CeSb (Fm-3m, NaCl type) by measurement -> unit cell a = 6.412 Å
PtCu (R-3m, L1_1 (rhombohedral, ordered)) by measurement -> unit cell a = 2.7 Å, c = 12.9 Å
Ho2Cu2O5 (powder) by measurement -> unit cell a = 10.813 Å, b = 12.448 Å, c = 3.497 Å
Ce2S3 (cubic) by measurement -> unit cell a = 8.635 Å